Experimental results

CdS (P63mc, wurtzite) | lab-measured | piezoelectric coefficient e33 0.44 C/m²
LiNbO3 | lab-measured | piezoelectric coefficient e33 1.8 C/m²
SiC (α) | lab-measured | piezoelectric coefficient e33 0.2 C/m²
(Pb0.855Nd0.11)(Ti0.94Mn0.02In0.04)O3 (ceramic, poled, derived from measured d and compliances, 298 K) | lab-measured | piezoelectric coefficient e33 8.8 C/m²
PbTiO3 | lab-measured | piezoelectric coefficient e33 3.4 C/m²
Al0.85Sc0.15N (film, c-axis oriented sputtered film, 298 K) | lab-measured | piezoelectric coefficient e33 2.1 C/m²
AlN (hexagonal) | lab-measured | piezoelectric coefficient e33 1.6 C/m²
Li2B4O7 (tetragonal (4mm)) | lab-measured | piezoelectric coefficient e33 0.93 C/m²
Pb(Zr0.54Ti0.46)O3 (ceramic, poled, 298 K) | lab-measured | piezoelectric coefficient e33 9 C/m²
LiNbO3 | lab-measured | piezoelectric coefficient e33 1.9 C/m²
PbNb2O6 (ceramic, 298 K) | lab-measured | piezoelectric coefficient e33 3.2 C/m²
BaMgF4 | lab-measured | piezoelectric coefficient e33 0.61 C/m²